Measured properties

## Ni (film, at 600 nm)
Measured results
reflectance: 63.7 %

## PtSn (P63/mmc, at 580 nm, niggliite, R2, higher of two polarisations, natural mineral)
Measured results
reflectance: 60 %

## Sn (at 589 nm, derived from measured n and k)
Measured results
reflectance: 83 %

## FeS2 (Pnnm, at 700 nm, marcasite, R2, higher of two polarisations, polished section)
Measured results
reflectance: 50.6 %

## Zn (at 9380 nm, cast)
Measured results
reflectance: 98.1 %

## MnO(OH) (at 700 nm, manganite, minimum)
Measured results
reflectance: 16 %

## Cu2FeSnS4 (at 700 nm, stannite, minimum)
Measured results
reflectance: 26 %

## AgPbSbS3 (P21/c, at 700 nm, freieslebenite, R2, higher reflectance of anisotropic section)
Measured results
reflectance: 38.3 %

## Cu5FeS4 (Pbca, at 640 nm, bornite)
Measured results
reflectance: 28.6 %

## Ag3Sb (at 660 nm, dyscrasite, natural mineral, polished section)
Measured results
reflectance: 64.3 %

## Au (at 560 nm)
Measured results
reflectance: 70.8 %

## LiNbO3 (at 10600 nm, mainly polished surfaces, 298 K)
Measured results
reflectance: 1 %

## AgCuS (Cmcm, at 640 nm, stromeyerite, R2, polished section)
Measured results
reflectance: 28.9 %

## Ag (film, at 600 nm, chemically deposited)
Measured results
reflectance: 92.6 %

## Cu3AsS4 (at 588 nm, luzonite, natural mineral, As partly replaced by Sb, along c)
Measured results
reflectance: 29.2 %

## Cu (film, at 220 nm)
Measured results
reflectance: 40 %